Laboratory data

Q: What birefringence has been measured for Co(NH3)6Cl3 (at 589 nm)?
A: 0.006.

Task: give the experimental result for Na8Ca3Si5O17.
Answer: birefringence 0.002

Q: What birefringence has been measured for Mg3Si4O10(OH)2 (at 589 nm, talc, mean birefringence)?
A: 0.05.

Task: give the experimental result for FeO(OH) (at 589 nm, goethite).
Answer: birefringence 0.15